Measured properties

Researchers measured La3S4 (I-43d, γ, Th3P4 type, approximate value) and found that its superconducting temperature is 8 K. Researchers measured Ti0.4Nb0.5Ta0.1 (cold-drawn wire) and found that its superconducting temperature is 9.6 K. Researchers measured YBa2Cu3O6.41 (approximate; quenched from 520 C then annealed at room temperature for days) and found that its superconducting temperature is 20 K. When Tl2Ba2Ca2Cu3O10 (film) is measured, the superconducting temperature is 116 K.